Experiment gives K0.475Na0.475Li0.05NbO3 (at 100 kHz, along [001], 298 K) a static permittivity of 185.
Experiment gives RbH2AsO4 (tetragonal, along a) a static permittivity of 54.5.
Experiment gives Ca0.45Li0.225Nd0.2583Dy0.0333TiO3 (ceramic, microwave) a static permittivity of 105.1.
Experiment gives MnO a static permittivity of 18.1.